[experimental] CdCe2Se4 (I-43d, Th3P4 type): density = 6.67 g/cm³
[experimental] KMg3(AlSi3O10)(OH)2 (phlogopite 1M, 298 K): density = 2.788 g/cm³
[experimental] CdS: density = 4.8 g/cm³
[experimental] Co(ClO4)2(H2O)6 (P6/mmm): density = 2.2 g/cm³
[experimental] KAlSi3O8 (adularia, natural, Or90.5Ab8.3An1.2): density = 2.5661 g/cm³
[experimental] Cu2ZnSnS4 (tetragonal, directly measured): density = 4.49 g/cm³
[experimental] Rb (Im-3m, bcc, given as specific gravity, 273 K): density = 1.525 g/cm³
[experimental] K1.46Sn3.09Bi7.45Se15 (calculated from X-ray cell): density = 6.665 g/cm³
[experimental] PuF3 (P-3c1, LaF3 type): density = 9.33 g/cm³
[experimental] CoSe2 (trogtalite, 298 K): density = 7.162 g/cm³
[experimental] PbMoO4 (wulfenite, calculated from X-ray cell): density = 6.815 g/cm³
[experimental] Tl (291 K): density = 11.871 g/cm³
[experimental] Ba3MgTa2O9 (perovskite, theoretical density from lattice constants): density = 7.637 g/cm³
[experimental] BN (P63/mmc, h-BN): density = 2.27 g/cm³
[experimental] FeO(OH) (goethite, specific gravity, rounded): density = 4.3 g/cm³
[experimental] NH4NiCl3(H2O)6 (298 K): density = 1.65 g/cm³
[experimental] NaBH4: density = 1.07 g/cm³
[experimental] CuAgPbBi4Se8 (luxembourgite, calculated from X-ray cell): density = 8 g/cm³
[experimental] Ho3Al5O12 (garnet): density = 6.3 g/cm³
[experimental] SiO2 (tridymite S, theoretical (X-ray) density): density = 2.32 g/cm³
[experimental] Pb3Te0.5Ga3Si2.5O14 (trigonal): density = 6.408 g/cm³
[experimental] Bi2Te3 (tetradymite): density = 7.642 g/cm³
[experimental] AlPO4 (trigonal, 298 K): density = 2.556 g/cm³
[experimental] Hg2TeO3 (Pma2, magnolite): density = 8.12 g/cm³